[measured] SiO2 (keatite, tetragonal, specific gravity of mineral): density = 2.5 g/cm³
[measured] AuSb2 (Pa-3, pyrite type): density = 9.9 g/cm³
[measured] Nd (P63/mmc, hcp): density = 7 g/cm³
[measured] MgCO3 (hexagonal): density = 3 g/cm³